formula & method & refractive index \\
\hline
SiO2 (at 589 nm, low-tridymite, synthetic, greatest principal value) & experiment & 1.473 \\
Na6(AlO2)6(SiO2)30(H2O)24 (at 589 nm, clinoptilolite, least principal value) & experiment & 1.476 \\
ZnS (polycrystal, at 5000 nm, Irtran-2, hot-pressed) & experiment & 2.245 \\
SrS2O6(H2O)4 (at 486 nm, hexagonal, relative to air, along c) & experiment & 1.5312 \\
NH4NO3 (at 587.6 nm, solid, middle principal value, 298 K) & experiment & 1.611 \\
Ag3SbS3 (at 670.8 nm, pyrargyrite, in the basal plane, 298 K) & experiment & 3.084 \\
YAlO3 (Pnma, at 1079.6 nm, orthorhombic, middle principal value) & experiment & 1.943 \\
LiAlSi4O10 (at 589 nm, petalite, single listed value) & experiment & 1.51 \\
BeO (P63mc, at 589 nm, zincite (ZnO) type, least principal value) & experiment & 1.719 \\
KH2PO4 (at 546.1 nm, in the basal plane) & experiment & 1.514 \\
Na4ClSi9Al3O24 (I4/m, at 589 nm, marialite, along c) & experiment & 1.536 \\
CaMg(UO2)(CO3)3(H2O)12 (at 589 nm, swartzite, middle principal value) & experiment & 1.51 \\
(NH4)3RhCl6(H2O) (at 589 nm, orthorhombic, least principal value) & experiment & 1.74 \\
NaF (Fm-3m, at 589 nm, NaCl structure, 298 K) & experiment & 1.3258 \\
(UO3)5(SiO2)2(H2O)6 (Fddd, at 589 nm, soddyite, middle principal value) & experiment & 1.685 \\
Mg(UO2)2(PO4)2(H2O)8 (P4/mmm, at 589 nm, meta-saleeite, in the basal plane) & experiment & 1.572 \\